Experimental results

formula & method & unit cell \\
\hline
C34.8LuCl3 (stage 4 graphite intercalation compound, c-axis identity period (layer repeat)) & experiment & c = 19.48 Å \\
NdCr3S6 (orthorhombic) & experiment & a = 12.99 Å, b = 11.19 Å, c = 10.64 Å \\
Ag0.93Cu1.07S (hexagonal, form II, 373 K) & experiment & a = 4.138 Å, c = 7.105 Å \\
Y0.84Th0.16S1.3 (Fm-3m, NaCl type) & experiment & a = 5.529 Å \\
Rb2NaCrF6 (Fm-3m, cubic elpasolite) & experiment & a = 8.418 Å \\
Pb4Y6Si6O24(OH)2 (apatite, hydrothermally synthesized) & experiment & a = 9.68 Å, c = 6.86 Å \\
YbP (Fm-3m, NaCl type) & experiment & a = 5.554 Å \\
Ce (Fm-3m, fcc, low-temperature collapsed form, below -157 C on cooling) & experiment & a = 4.85 Å \\
BaTiO3 (P4mm, ceramic, tetragonal perovskite, 298 K) & experiment & a = 3.994 Å \\
LiNi0.8Co0.1Mn0.1O2 (R-3m, powder, α-NaFeO2 type, 105% Li added in synthesis) & experiment & a = 2.871 Å, c = 14.199 Å \\
VO (face-centred cubic) & experiment & a = 4.08 Å \\
FeOOH (goethite (α), Pnma setting) & experiment & a = 9.956 Å, b = 3.022 Å, c = 4.608 Å \\
YH3 (hexagonal, metal-sublattice pseudo-cell, H/M 2.9-3.0) & experiment & a = 3.672 Å \\
TiCl3 (P3212, γ) & experiment & a = 6.14 Å, c = 17.4 Å \\
MnO2 (α) & experiment & a = 9.82 Å, c = 2.85 Å \\
Mg(OH)2 (brucite) & experiment & a = 3.147 Å, c = 4.769 Å \\
Mn8O10Cl3 (I4/mmm, tetragonal) & experiment & a = 9.29 Å, c = 13.025 Å \\
ZrVMn (P63/mmc, C14) & experiment & a = 5.08 Å, c = 8.318 Å \\
Fe(OH)2 (P-3m1, trigonal) & experiment & a = 3.262 Å, c = 4.596 Å \\
CO (P63/mmc, β, hcp, 65 K) & experiment & a = 4.11 Å \\
Cs4Ge2Se8 (monoclinic) & experiment & a = 15.278 Å, b = 7.624 Å, c = 10.09 Å \\
(NH4)3Ir(NO2)6 (J2_1 or related) & experiment & a = 10.73 Å \\
WC (P-6m2, WC type) & experiment & a = 2.9 Å, c = 2.828 Å \\
Li11Ge6 (orthorhombic) & experiment & a = 4.38 Å, b = 24.45 Å, c = 10.64 Å \\